Measured properties

Measurements on LiGd(SO4)2 (P42/mnm, powder, β) yield a unit cell of a = 7.65 Å, c = 5.57 Å. By experiment, one obtains for Na6Al6Si5.5(H4)0.5O24(NaCl)0.4(NaOH)0.7 (P-43n, hydrosodalite) a unit cell of a = 8.89 Å. By experiment, one obtains for Np (α) a unit cell of a = 4.72 Å, b = 4.89 Å, c = 6.66 Å. Measurements on S4N4(Sb3F14)(SbF6) yield a unit cell of a = 16.29 Å, b = 16.16 Å, c = 8.45 Å. By experiment, one obtains for Yb4(P4O12)3 (I-43d, cubic, Al4(P4O12)3 type) a unit cell of a = 14.66 Å. By experiment, one obtains for Na0.5Bi0.5Cu3Ti4O12 (Im-3) a unit cell of a = 7.41 Å. By experiment, one obtains for Ca4(Si6O15)(OH)2(H2O)5 (tobermorite 11A, monoclinic, unique axis c, gamma 123.25 deg) a unit cell of a = 6.74 Å, b = 7.38 Å, c = 22.49 Å. Measurements on LiAlSi4O10 (petalite, 298 K) yield a unit cell of a = 11.32 Å, b = 5.14 Å, c = 7.62 Å. Measurements on Na2Mg3Al2Si8O22(OH)2 (glaucophane) yield a unit cell of a = 9.53 Å, b = 17.76 Å, c = 5.3 Å. By experiment, one obtains for Na6CaZrSi6O18 (R-3m, zirsinalite) a unit cell of a = 10.29 Å. Measurements on BaZrO3 (E2_1 (perovskite type)) yield a unit cell of a = 4.19 Å. Measurements on Hg3In2Te6 (P-43m, 3x3x3 zincblende superstructure, 300 K) yield a unit cell of a = 18.87 Å. Measurements on (NH4)2UO2(SO4)2(H2O)2 yield a unit cell of a = 20.53 Å, b = 7.3 Å, c = 7.74 Å. Measurements on PrIr4B4 (P42/n, NdCo4B4 type) yield a unit cell of a = 7.63 Å, c = 3.97 Å. Measurements on In2GeTe3 (cubic) yield a unit cell of a = 6.06 Å. Measurements on HoVO4 (I41/amd) yield a unit cell of a = 7.12 Å, c = 6.29 Å.